Measured properties

- AgMg (beta', 500 K): elastic constant C44 (lab-measured) 44 GPa
- GaSe: elastic constant C44 (lab-measured) 10 GPa
- SiC (α (hexagonal), 298 K): elastic constant C44 (lab-measured) 169 GPa
- Ba2NaNb5O15 (orthorhombic 2mm): elastic constant C44 (lab-measured) 65 GPa
- ZnS (cubic, constant E, 298 K): elastic constant C44 (lab-measured) 46 GPa
- AlSb (F-43m, sphalerite, 300 K): elastic constant C44 (lab-measured) 42 GPa
- Cd (hexagonal, adiabatic, 298 K): elastic constant C44 (lab-measured) 20 GPa
- Zn (hexagonal): elastic constant C44 (lab-measured) 39 GPa
- CsI (293 K): elastic constant C44 (lab-measured) 6.2 GPa
- Ag (adiabatic, 0 K): elastic constant C44 (lab-measured) 51 GPa
- Ti0.783Nb0.151Zr0.026Sn0.040 (Im-3m, bcc (β), Ti-24Nb-4Zr-8Sn in wt%): elastic constant C44 (lab-measured) 36 GPa
- Co2SiO4 (300 K): elastic constant C44 (lab-measured) 47 GPa
- Al: elastic constant C44 (lab-measured) 31 GPa
- Ca10Mg2Al4(SiO4)5(Si2O7)2(OH)4 (vesuvianite, 298 K): elastic constant C44 (lab-measured) 56 GPa
- ZnS (sphalerite, 298 K): elastic constant C44 (lab-measured) 45 GPa
- Fe (300 K): elastic constant C44 (lab-measured) 114 GPa
- PbS (cubic, 300 K): elastic constant C44 (lab-measured) 17 GPa
- Cu0.9897Ge0.0103: elastic constant C44 (lab-measured) 75 GPa
- Cs (0 K): elastic constant C44 (lab-measured) 1.6 GPa
- In (extrapolated to 0 K, normal state, 0 K): elastic constant C44 (lab-measured) 8 GPa
- Ca10(PO4)6(OH)2 (hydroxyapatite, 298 K): elastic constant C44 (lab-measured) 36 GPa
- KCl0.618Br0.382 (298 K): elastic constant C44 (lab-measured) 5.8 GPa
- InAs (cubic, 298 K): elastic constant C44 (lab-measured) 40 GPa
- Mg1.7Fe0.22SiH0.16O4 (Fd-3m, hydrous ringwoodite (γ)): elastic constant C44 (lab-measured) 112 GPa